Reported measurements

- Mg2SiSe4 (orthorhombic): unit cell (experimental) a = 13.27 Å, b = 7.84 Å, c = 6.22 Å
- MgAl2O4 (film, cubic): unit cell (experimental) a = 8.08 Å
- V3O5 (monoclinic): unit cell (experimental) a = 10.01 Å, b = 5.04 Å, c = 9.86 Å
- LiAl(PO3)4 (orthorhombic): unit cell (experimental) a = 12.445 Å, b = 8.234 Å, c = 8.925 Å
- PuOCl (P4/nmm, PbFCl type): unit cell (experimental) a = 4.004 Å
- Ga: unit cell (experimental) a = 4.51 Å, b = 4.515 Å, c = 7.64 Å
- Th (Fm-3m, alpha, fcc, Cu type, van Arkel-de Boer metal, 298 K): unit cell (experimental) a = 5.084 Å
- Li(UO2)(BO3): unit cell (experimental) a = 5.767 Å, b = 10.574 Å, c = 6.835 Å
- Ni57.4P3.3Sn39.2 (P63/mmc, Ni3Sn2 HT, InNi2 type, composition from microprobe): unit cell (experimental) a = 4.051 Å, c = 5.155 Å
- Fe72.5Ga27.5 (modified DO3, minor A2 phase present): unit cell (experimental) a = 5.834 Å
- LaSi2 (I41/amd, α-ThSi2 type): unit cell (experimental) a = 4.281 Å, c = 13.75 Å
- SiC (β (cubic)): unit cell (experimental) a = 4.35 Å